- KH2PO4 (298 K): piezoelectric coefficient d36 (lab-measured) 17 pC/N
- ZnSO4(H2O)7: piezoelectric coefficient d36 (lab-measured) -3.1 pC/N
- NH4H2PO4 (243 K): piezoelectric coefficient d36 (lab-measured) -55 pC/N
- NiSO4(H2O)7: piezoelectric coefficient d36 (lab-measured) -3.2 pC/N
- NH4H2PO4 (tetragonal -42m, 298 K): piezoelectric coefficient d36 (lab-measured) 52 pC/N
- Li2SO4(H2O): piezoelectric coefficient d36 (lab-measured) 3.34 pC/N
- KH2PO4 (sign convention uncertain, 293 K): piezoelectric coefficient d36 (lab-measured) 21 pC/N
- RbH2PO4: piezoelectric coefficient d36 (lab-measured) 37 pC/N